Reported measurements

When Fe (Fm-3m, fcc, for Ni) is measured, the activation energy of diffusion is 2.7793 eV.

Researchers measured Sn (polycrystal, for Sn, 403 to 498 K) and found that its activation energy of diffusion is 0.96919 eV.

Researchers measured Si (tracer value, for Sb) and found that its activation energy of diffusion is 4.02 eV.

When Fe (bcc, for Fe, 1023 to 1173 K) is measured, the activation energy of diffusion is 2.6 eV.

Researchers measured Nb (up to 300 °C, for N) and found that its activation energy of diffusion is 1.5091 eV.

Researchers measured Si (neutral-vacancy term, intrinsic, for As) and found that its activation energy of diffusion is 3.44 eV.

Researchers measured GaAs (interstitial diffusion, low concentration limit, for Cu) and found that its activation energy of diffusion is 0.53 eV.

When Mg2SiO4 (olivine, for Co, 1423 to 1673 K) is measured, the activation energy of diffusion is 3.24 eV.